| composition | standard entropy [J/(mol K)], measured |
|---|---|
| H3PO4 | 111 |
| H2SiO3 (298 K) | 134 |
| CoCl2 (298 K) | 109 |
| NbO (298 K) | 50 |
| TiCl3 (298.15 K) | 139.8 |
| NaI (298 K) | 98 |
| MnCl2 (298 K) | 117.15 |
| Cr2O3 (eskolaite, 298 K) | 81.17 |
| CaMgSiO4 (monticellite, 298 K) | 108.3 |
| CdBr2(H2O)4 (298.15 K) | 316.3 |
| MnO (Fm-3m, manganosite, 298 K) | 59.71 |
| CaCO3 (trigonal) | 92 |